Reported measurements

As measured, GaN (P63mc, wurtzite, direct) is found to have a band gap of 3.47 eV. As measured, CuAlS2 (I-42d, chalcopyrite, direct, approximate) is found to have a band gap of 3.5 eV. As measured, Se (hexagonal) is found to have a band gap of 1.7 eV. AgAlSe2 (I-42d, chalcopyrite) was studied experimentally, and its band gap equals 2.55 eV. Ba5Nb4O15 was studied experimentally, and its band gap equals 3.8 eV. As measured, Pb2P2Se6 is found to have a band gap of 1.88 eV. As measured, MoO3 (molybdite, approximate, O 2p to Mo d) is found to have a band gap of 3.2 eV. As measured, Sb2Te3 is found to have a band gap of 0.2 eV. ZnTe (F-43m, zincblende, 300 K) was studied experimentally, and its band gap equals 2.27 eV. InAs0.02Sb0.98 (direct, optical absorption edge, 298 K) was studied experimentally, and its band gap equals 0.16 eV. InP (F-43m, zincblende, 0 K) was studied experimentally, and its band gap equals 1.4 eV. As measured, RuTe2 is found to have a band gap of 0.25 eV.